Values from experiment

Q: What activation energy of diffusion has been measured for U (γ, for Cr, 1050 to 1350 K)?
A: 103 kJ/mol.

Task: give the experimental result for Ag0.17Au0.83 (110mAg tracer, for Ag, 923 to 1284 K).
Answer: activation energy of diffusion 171.7 kJ/mol